Experiments find that RuO4 (298 K) has a formation enthalpy of -241 kJ/mol.